formula, source, density [g/cm³]
"Tl2SnSe3 (orthorhombic, calculated from X-ray cell)", experimental, 7.2
"Ca2SiO4 (orthorhombic (belite), less dense of two orthorhombic forms)", experimental, 2.97
"C (graphite, printed as specific gravity, 298 K)", experimental, 2.26
PbO (massicot), experimental, 9.63
"Bi2Pd (C2/m, α)", experimental, 11.65
Np (298 K), experimental, 20.4
Pd2As (α), experimental, 10.54
"Cs3Yb(SO4)3 (R3c, rhombohedral)", experimental, 4.04
"(NH4)2SiF6 (Fm-3m, cryptohalite, calculated from lattice constant)", experimental, 2.029
(NH4)2TeO4, experimental, 3.01
"Ho (P63/mmc, hcp)", experimental, 8.795
"NaAl(SO4)2(H2O)11 (C2/c, mendozite, X-ray density)", experimental, 1.781
K2Al2O4(H2O)3 (298 K), experimental, 2.13
Bi, experimental, 9.823
S4N4Cl2 (P21/c), experimental, 2.25
"In1.9As0.1S3 (γ-In2S3 type, trigonal, 298 K)", experimental, 4.75